In the laboratory, SiO2 (amorphous, for H2O, 1473 K) shows a diffusion coefficient of 5e-10 cm²/s.

According to lab measurements, Si (total Fe, depth profile, for Fe, 703 K) has a diffusion coefficient of 8e-09 cm²/s.

In the laboratory, Cu0.948Zn0.052 (α, partial (intrinsic) coefficient from interdiffusion with markers, for Cu, 1128 K) shows a diffusion coefficient of 2.03e-10 cm²/s.

According to lab measurements, BeO (for Be, 2273 K) has a diffusion coefficient of 8e-10 cm²/s.

According to lab measurements, FeS (self-diffusion, at 1013.25 hPa sulphur vapour, for Fe, 1073 K) has a diffusion coefficient of 1.3e-07 cm²/s.

According to lab measurements, GaAs (Ga + 1% Zn source, surface concentration 1e19 cm-3, non-ideal profile, for Zn, 1273 K) has a diffusion coefficient of 7e-11 cm²/s.

In the laboratory, Fe (bcc, for C, 973 K) shows a diffusion coefficient of 6e-07 cm²/s.

According to lab measurements, Fe (α, dilute solid solution, for C, 1073 K) has a diffusion coefficient of 1.6e-06 cm²/s.